Values from experiment

| formula | transition pressure [kbar], experimental |
|---|---|
| SnTe (Fm-3m, rock salt, to high-pressure phase) | 40 |